Reported measurements

NpCl3 (hexagonal) | lab-measured | unit cell a = 7.41 Å, c = 4.27 Å